GdPt2 by measurement -> saturation moment per atom 2.3 μB
Fe (ground state, quoted as spin moment) by measurement -> saturation moment per atom 2.2 μB
NiFe1.25Al0.75O4 (quenched from 1350 C, extrapolated to 0 K) by measurement -> saturation moment per atom 0.083 μB
Ho2Co7B3 (at 7 T, 2 K) by measurement -> saturation moment per atom 0.85 μB
Fe (0 K) by measurement -> saturation moment per atom 2.2 μB
Ni3Pt (Pm-3m, Cu3Au type (L1_2), ordered, annealed, ordered; extrapolated to 0 K) by measurement -> saturation moment per atom 0.38 μB
Co2FeSi by measurement -> saturation moment per atom 1.5 μB
Fe0.941V0.059 (extrapolated to 0 K) by measurement -> saturation moment per atom 2.1 μB
Fe0.9Ni0.1 by measurement -> saturation moment per atom 2.3 μB
Eu3Fe5O12 (Ia-3d, garnet) by measurement -> saturation moment per atom 0.12 μB
La0.7Ba0.3MnO3 (R-3c, polycrystal, rhombohedral) by measurement -> saturation moment per atom 0.81 μB
Co2FeSi (Fm-3m, L2_1 Heusler) by measurement -> saturation moment per atom 1.5 μB